{"formula": "Pr0.15Sr0.85MnO3 (I4/mcm, ceramic, tetragonal perovskite, C-type)", "source": "experimental", "magnetic order": "antiferromagnetic"}
{"formula": "DyPd2Ge (Pnma, Fe3C type)", "source": "experimental", "magnetic order": "antiferromagnetic"}
{"formula": "CuFe2O4 (tetragonal)", "source": "experimental", "magnetic order": "ferrimagnetic"}
{"formula": "FeF3 (P6/mmm, hexagonal tungsten bronze, triangular 120 degree spin structure)", "source": "experimental", "magnetic order": "antiferromagnetic"}
{"formula": "Sc3In", "source": "experimental", "magnetic order": "ferromagnetic"}
{"formula": "LaKMnMoO6 (double perovskite)", "source": "experimental", "magnetic order": "ferromagnetic"}
{"formula": "Eu0.9Ba0.1TiO3", "source": "experimental", "magnetic order": "ferromagnetic"}
{"formula": "UCu4Al8 (I4/mmm, ThMn12 type)", "source": "experimental", "magnetic order": "antiferromagnetic"}